By experiment, one obtains for Br (molecular, to monoatomic phase) a transition pressure of 80 GPa.
Measurements on SiO2 (stishovite, approximate, second-order soft-mode transition) yield a transition pressure of 50 GPa.